Reported measurements

Ir by measurement -> density 22.69 g/cm³
ZrO2 (tetragonal) by measurement -> density 6.1 g/cm³
Mn3Al2(SiO4)3 (spessartite) by measurement -> density 4.18 g/cm³
Ni3S2 (R32, heazlewoodite, calculated from cell) by measurement -> density 5.87 g/cm³
Al9HSi4Fe2O24 (C2/m, staurolite) by measurement -> density 3.75 g/cm³
Sb2O3 (senarmontite, specific gravity of mineral) by measurement -> density 5.5 g/cm³
BaNa2Al4Si4O16 (Ibam, banalsite, calculated from X-ray cell) by measurement -> density 3.073 g/cm³
Rh (fcc, 298 K) by measurement -> density 12.5 g/cm³
Li2Se (Fm-3m, fluorite) by measurement -> density 2.83 g/cm³
BiF3 (printed as specific gravity) by measurement -> density 8.75 g/cm³
Cu2Pb2Si5O14(H2O)14 (luddenite) by measurement -> density 4.45 g/cm³
Al (commercial purity) by measurement -> density 2.71 g/cm³